Experiment gives RuSr2GdCu2O8 (Ru-1212, tetragonal, solid-state synthesis, annealed in flowing oxygen at 1050 C for 72 h) a superconducting temperature of 16 K.

Experiments find that TlBa2Ca3Cu4O11 (zero resistivity) has a superconducting temperature of 122 K.

Experiments find that Bi2Sr2CaCu2O8 (two CuO2 layers, nominal composition) has a superconducting temperature of 85 K.

Experiments find that YBa2Cu3O6.8 (onset) has a superconducting temperature of 94 K.

Experiments find that V has a superconducting temperature of 5.414 K.

Experiment gives HgBa2Ca3Cu4O10 (polycrystal, Hg-1234, optimally doped) a superconducting temperature of 125 K.

Experiment gives YBa2Cu3O7 (film, resistive midpoint, laser-deposited c-axis film on SrTiO3) a superconducting temperature of 90 K.

Experiment gives Tl1.64Ba2Ca1.87Cu3.11O10 (tetragonal, oxygen content 10+delta) a superconducting temperature of 125 K.

Experiments find that PtGa2.33 has a superconducting temperature of 2.9 K.

Experiments find that BaFe2(As0.67P0.33)2 has a superconducting temperature of 31 K.

Experiments find that (Sr4Sc2O6)Fe2P2 (P4/nmm) has a superconducting temperature of 17 K.

Experiment gives HgBa2CaCu2O6 (Hg-1212) a superconducting temperature of 128 K.

Experiment gives BiPd2 (P63/mmc, B8_1) a superconducting temperature of 4 K.

Experiments find that Tl0.5Pb0.5Sr2Ca2Cu3O9 (Tl-1223, Ag-sheathed tape, oxygen content 9+delta) has a superconducting temperature of 120 K.

Experiment gives PrMo6S8 (Chevrel phase) a superconducting temperature of 4 K.

Experiments find that UPd2Al3 has a superconducting temperature of 1.9 K.

Experiments find that Hg (solid, isotopically enriched, average atomic mass 203.4) has a superconducting temperature of 4.146 K.

Experiment gives Ti0.984Cr0.016 (α^m (martensite), as-cast, read from graph) a superconducting temperature of 2.9 K.

Experiment gives RuSr2GdCu2O8 (polycrystal, onset, approximate, ambient pressure) a superconducting temperature of 50 K.

Experiments find that LuRuB2 (LuRuB2 type, oP16) has a superconducting temperature of 9.86 K.

Experiments find that Tl2Ba2Ca2Cu3O10 (tetragonal, maximum reported Tc) has a superconducting temperature of 128 K.

Experiment gives Al2Cu (I4/mcm, Al2Cu type) a superconducting temperature of 1.02 K.

Experiments find that Nb3Ge (Pm-3n, A-15) has a superconducting temperature of 23.3 K.

Experiments find that Cr3Ru (Pm-3n, A15) has a superconducting temperature of 3.4 K.